NaO2 (cubic, 298 K) | measured | density 2.2 g/cm³
Ca0.68Na3.32Al3.51Si8.49O24(CO3)0.17Cl0.83 (scapolite) | measured | density 2.54 g/cm³
Ti5Si3 | measured | density 4.3 g/cm³
Y2Si2O7 (keiviite, monoclinic, thortveitite group) | measured | density 4.05 g/cm³